Laboratory data

Mo (298 K) by measurement -> standard entropy 28.71 J/(mol K)
Co3O4 (includes assumed magnetic entropy below 54 K, 298.15 K) by measurement -> standard entropy 114.29 J/(mol K)
CoTiO3 (trigonal, 298 K) by measurement -> standard entropy 96.9 J/(mol K)
In (tetragonal) by measurement -> standard entropy 58 J/(mol K)
PSBr3 by measurement -> standard entropy 231 J/(mol K)
CdSnAs2 by measurement -> standard entropy 173.3 J/(mol K)
ZnBr2 (298 K) by measurement -> standard entropy 137.4 J/(mol K)
KAlSi2O6 (leucite, 298 K) by measurement -> standard entropy 184 J/(mol K)
DyCl3(H2O)6 (298 K) by measurement -> standard entropy 401.7 J/(mol K)
SmS (cubic, 298 K) by measurement -> standard entropy 81.2 J/(mol K)
VB2 (298 K) by measurement -> standard entropy 33.02 J/(mol K)
Hg2Br2 (298 K) by measurement -> standard entropy 213 J/(mol K)
KAlSi3O8 (C2/m, high sanidine, 298 K) by measurement -> standard entropy 232.9 J/(mol K)
KAlSiO4 (kaliophilite, 298 K) by measurement -> standard entropy 130 J/(mol K)
Ag2O (298 K) by measurement -> standard entropy 121.42 J/(mol K)
Na2O (Fm-3m, C1 type, 298 K) by measurement -> standard entropy 71.1 J/(mol K)